formula	density (experimental) [g/cm³]
Hg4(SO4)N2 (F-43m, gianellaite, measured specific gravity)	7.2
NaAl3(SO4)2(OH)6 (natroalunite)	2.8
AlN (ceramic, hot-pressed, 99% dense, 298 K)	3.2
ZrB2 (hexagonal, theoretical density)	6.1
TaC (fcc, pyrolytic deposit)	14
Ca2MgSi2O7 (åkermanite)	3
Cu2SrGeSe4 (orthorhombic, from X-ray cell)	5.3
B (298 K)	2.3
Ge3Bi2Te6 (hexagonal)	7.2
RbI	3.5
ZnGa2Se4 (defect chalcopyrite (uncertain))	5.2
Ru2Si3 (orthorhombic)	7